PbF2 (Fm-3m, cubic) | measured | density 7.728 g/cm³
TiBe12 (ceramic) | measured | density 2.28 g/cm³
Np (β, tetragonal, high-temperature phase) | measured | density 19.4 g/cm³
MoOCl2 (monoclinic) | measured | density 3.9 g/cm³
Mg3Al2(SiO4)3 (Ia-3d, pyrope, approximate, near-pure mineral, from specific gravity) | measured | density 3.6 g/cm³
C (P63/mmc, graphite, specific gravity of mineral) | measured | density 2.2 g/cm³
Lu (293 K) | measured | density 9.7 g/cm³
Al2O3 (particulate reinforcement) | measured | density 3.97 g/cm³
Cu2SnS3 (cubic, X-ray density from lattice parameters) | measured | density 4.69 g/cm³
Pb5Sb8S17 (plagionite, specific gravity of mineral) | measured | density 5.56 g/cm³
Zr (298.15 K) | measured | density 6.5107 g/cm³
KEr(SO4)2(H2O)3.5 | measured | density 3.422 g/cm³
CoSO4(H2O)7 | measured | density 1.9 g/cm³
Ga (orthorhombic, 293 K) | measured | density 5.908 g/cm³
PbO2 (specific gravity) | measured | density 9.3 g/cm³
Co (initial density of shock samples) | measured | density 8.82 g/cm³
NiO(OH) (powder, α) | measured | density 3.49 g/cm³
Ti1.083S2 (P-3m1, 1T, X-ray density) | measured | density 3.33 g/cm³
BeO (beta, tetragonal) | measured | density 2.69 g/cm³
MgCO3Mg(OH)2(H2O)3 | measured | density 2.04 g/cm³
Fe2SiO4 (500 K) | measured | density 4.375 g/cm³
ZnCO3 (R-3c, smithsonite) | measured | density 4.35 g/cm³
FeS2 (Pnnm, marcasite, calculated from X-ray cell) | measured | density 4.875 g/cm³
WCl4 | measured | density 4.6 g/cm³